Reported measurements

Researchers measured Nb0.988O0.012 (oxygen dissolved in Nb wire) and found that its unit cell is a = 3.305 Å.

Researchers measured Mn2O3 (Ia-3, bixbyite) and found that its unit cell is a = 9.409 Å.

Researchers measured SbSeI (orthorhombic) and found that its unit cell is a = 8.698 Å, b = 10.412 Å, c = 4.127 Å.

Researchers measured MnF2 (rutile) and found that its unit cell is a = 4.875 Å.

When Ba0.95Ca0.05Ti0.95Zr0.02Sn0.03O3 (P4mm, tetragonal perovskite, coexists with orthorhombic phase, 298 K) is measured, the unit cell is a = 4.007 Å, c = 4.038 Å.

Researchers measured GeI4 (Pa-3, cubic, SnI4 type) and found that its unit cell is a = 12.04 Å.

Researchers measured In2O3 (bcc cubic) and found that its unit cell is a = 10.118 Å.

Researchers measured Zr5Si3 (P63/mcm, Mn5Si3 type) and found that its unit cell is a = 7.886 Å, c = 5.558 Å.

When AgTcO4 (I41/a, scheelite) is measured, the unit cell is a = 5.319 Å, c = 11.875 Å.

Researchers measured Co3W3C (Fd-3m, E9_3) and found that its unit cell is a = 11.08 Å.

Researchers measured Hg5In2Te8 (F-43m, annealed, 300 K) and found that its unit cell is a = 12.661 Å.

When CeO1.650 (cubic, 298 K) is measured, the unit cell is a = 11.126 Å.

Researchers measured Y2Ni7 (R-3m, powder, Gd2Co7 type) and found that its unit cell is a = 4.949 Å, c = 36.23 Å.

Researchers measured NdCu4Al (P6/mmm, CaCu5 type) and found that its unit cell is a = 5.15 Å, c = 4.181 Å.

Researchers measured Tm6FeGe2S14 (hexagonal) and found that its unit cell is a = 9.565 Å, c = 5.875 Å.

When CaCd2P2 (P-3m1, CaAl2Si2 type) is measured, the unit cell is a = 4.277 Å, c = 7.031 Å.